Measured properties

By experiment, one obtains for CeFe2Co2Sb12 (Im-3, polycrystal, 6.5e+20 carriers per cm³, filled skutterudite, total, 98% dense, 298 K) a thermal conductivity of 2.8 W/(m K).

By experiment, one obtains for Bi2Se3 (R-3m, tetradymite, 300 K) a thermal conductivity of 3 W/(m K).

By experiment, one obtains for Mg (573 K) a thermal conductivity of 158.17 W/(m K).

By experiment, one obtains for TiN (typical value, 873.2 K) a thermal conductivity of 27 W/(m K).

Measurements on Pb0.940Mg0.020Na0.040Te (polycrystal, p-type, approximate, spark plasma sintered, 850 K) yield a thermal conductivity of 1 W/(m K).

By experiment, one obtains for Bi (293 K) a thermal conductivity of 8.48 W/(m K).

By experiment, one obtains for Pd (291 K) a thermal conductivity of 67.4 W/(m K).

Measurements on Pt (200 K) yield a thermal conductivity of 73 W/(m K).

Measurements on Si3N4 (ceramic, pressureless sintered, 1273 K) yield a thermal conductivity of 15.9 W/(m K).

By experiment, one obtains for SiC (473 K) a thermal conductivity of 217 W/(m K).

By experiment, one obtains for BN (ceramic, hot-pressed, perpendicular orientation, 973 K) a thermal conductivity of 27 W/(m K).

Measurements on Mg (873 K) yield a thermal conductivity of 131 W/(m K).